Laboratory data

compound & method & cohesive energy [kcal/mol] \\
\hline
Kr (fcc, heat of sublimation) & experiment & 2.67 \\
Si & experiment & 106.7 \\
Si (enthalpy of atomization at 298 K, 298 K) & experiment & 108.9 \\
Na (enthalpy of formation of gaseous atoms, 298 K) & experiment & 25.8 \\